By experiment, one obtains for SiC (ceramic, 298 K) a Young's modulus of 412 GPa.
By experiment, one obtains for Mo2B5 (298 K) a Young's modulus of 672 GPa.
Measurements on B4C (ceramic, hot pressed, minor secondary phases, porosity below 0.1%) yield a Young's modulus of 446 GPa.
By experiment, one obtains for ZnS (polycrystal, standard CVD) a Young's modulus of 74 GPa.
By experiment, one obtains for Be (wire, commercial purity, 298 K) a Young's modulus of 315 GPa.
Measurements on Al2O3 (ceramic, mean over range, 300 to 1260 K) yield a Young's modulus of 370 GPa.
Measurements on CsCdBr3 (P63/mmc, E1 = E2, approximate, in the basal plane) yield a Young's modulus of 22 GPa.
By experiment, one obtains for C (Fd-3m, diamond, along [100]) a Young's modulus of 1080 GPa.
By experiment, one obtains for Y3Al5O12 a Young's modulus of 268 GPa.
Measurements on BeO (ceramic, static modulus, unirradiated, 95% dense, 5 um grains) yield a Young's modulus of 365 GPa.
By experiment, one obtains for CsCdBr3 (P63/mmc, E3, approximate, along c) a Young's modulus of 29 GPa.
Measurements on CsCl yield a Young's modulus of 25 GPa.
By experiment, one obtains for Co (polycrystal, 298 K) a Young's modulus of 203 GPa.
Measurements on Mg (isotropic) yield a Young's modulus of 45 GPa.
By experiment, one obtains for (ZrO2)0.97(Y2O3)0.03 (ceramic, tetragonal, average over depth, max load 500 mN) a Young's modulus of 250 GPa.
Measurements on Ag (Fm-3m, fcc, 298 K) yield a Young's modulus of 76 GPa.
Measurements on Au (film) yield a Young's modulus of 72 GPa.
By experiment, one obtains for ThO2 (Fm-3m, fluorite, listed only as modulus) a Young's modulus of 241 GPa.
Measurements on TiC (fcc) yield a Young's modulus of 450 GPa.
By experiment, one obtains for Cr0.57Al0.43N (Fm-3m, film, B1 NaCl type, sputtered 600 nm film on Si(100), nanocrystalline) a Young's modulus of 238 GPa.
Measurements on Al (573 K) yield a Young's modulus of 60 GPa.
By experiment, one obtains for Bi (rhombohedral, 298 K) a Young's modulus of 32 GPa.
Measurements on SiC (fiber, along its axis) yield a Young's modulus of 616 GPa.
By experiment, one obtains for BaTiO3 (ceramic, poled ceramic, density 5.5 g/cm3) a Young's modulus of 110 GPa.